NdCs(PO3)4 (type IV) | measured | unit cell a = 10.45 Å, b = 9.04 Å, c = 11.23 Å
Ba5Fe5O14 (P63/mmc, 10H) | measured | unit cell a = 5.78 Å, c = 24.61 Å
Ti2Li(PO4)3 (R-3c, rhombohedral) | measured | unit cell a = 8.53 Å, c = 20.88 Å
LaRh (CrB type) | measured | unit cell c = 4.25 Å
PuAl2 (Fd-3m, Cu2Mg type) | measured | unit cell a = 7.84 Å
ZnTm2S4 (olivine type) | measured | unit cell c = 6.28 Å
Sc3C (cubic) | measured | unit cell a = 4.67 Å
CuGa0.75In0.25Se2 (F-43m, film, sphalerite, cubic sphalerite subcell, spray pyrolysis) | measured | unit cell a = 5.7 Å